Laboratory data

| compound | pressure derivative of the bulk modulus, experimental |
|---|---|
| GaAs | 4.6 |